{"formula": "Pd77.5Cu6Si16.5 (amorphous)", "source": "measured", "Young's modulus [GPa]": 85}
{"formula": "Al (fcc, 99.5% commercial purity)", "source": "measured", "Young's modulus [GPa]": 70}
{"formula": "MgAl2O4 (Fd-3m, ceramic, spinel)", "source": "measured", "Young's modulus [GPa]": 284}
{"formula": "BaTiO3 (ceramic, poled, typical value)", "source": "measured", "Young's modulus [GPa]": 105}
{"formula": "Au (Fm-3m, polycrystal, fcc, 298 K)", "source": "measured", "Young's modulus [GPa]": 77.2}
{"formula": "Tl (hcp)", "source": "measured", "Young's modulus [GPa]": 8.27}
{"formula": "CaF2 (Fm-3m, fluorite, along [100])", "source": "measured", "Young's modulus [GPa]": 144.45}
{"formula": "Ni36Fe32Cr14P12B6 (amorphous)", "source": "measured", "Young's modulus [GPa]": 141}
{"formula": "Si3N4 (whisker)", "source": "measured", "Young's modulus [GPa]": 387}
{"formula": "SiO2 (amorphous)", "source": "measured", "Young's modulus [GPa]": 70.61}
{"formula": "Zn (298 K)", "source": "measured", "Young's modulus [GPa]": 101.01}
{"formula": "Ti (298 K)", "source": "measured", "Young's modulus [GPa]": 118}
{"formula": "NaCl (polycrystal, hot forged)", "source": "measured", "Young's modulus [GPa]": 40}
{"formula": "Mg80Y10Cu10 (amorphous, melt-spun metallic glass)", "source": "measured", "Young's modulus [GPa]": 46}
{"formula": "Al2SiO4F2 (topaz, along 45 deg between a and c)", "source": "measured", "Young's modulus [GPa]": 283.7}
{"formula": "Al2O3 (R-3c, ceramic, α (corundum), 99.9% pure)", "source": "measured", "Young's modulus [GPa]": 393}
{"formula": "ZrC", "source": "measured", "Young's modulus [GPa]": 441}
{"formula": "SiC (ceramic, hot-pressed, typical value)", "source": "measured", "Young's modulus [GPa]": 440}
{"formula": "Si (along [110])", "source": "measured", "Young's modulus [GPa]": 171}
{"formula": "Al2O3 (film, crystalline film, approximate literature value)", "source": "measured", "Young's modulus [GPa]": 400}
{"formula": "Fe (Im-3m, polycrystal, bcc, random grain orientation)", "source": "measured", "Young's modulus [GPa]": 207}
{"formula": "TiC (along [111])", "source": "measured", "Young's modulus [GPa]": 429}
{"formula": "Ni (cubic)", "source": "measured", "Young's modulus [GPa]": 207}
{"formula": "Bi2Te2.7Se0.3 (polycrystal, n-type, nanograined bulk)", "source": "measured", "Young's modulus [GPa]": 38.8}